As measured, FeAl3 (printed as conductivity, 298 K) is found to have a resistivity of 141 μΩ cm.